Measured properties

La2O3 (film, approximate) | lab-measured | static permittivity 25
SiO2 (amorphous, fused, at 1 MHz) | lab-measured | static permittivity 3.8
NH4H2PO4 (along a) | lab-measured | static permittivity 58
NiNb2O6 (5 to 500 kHz, along a, 298 K) | lab-measured | static permittivity 16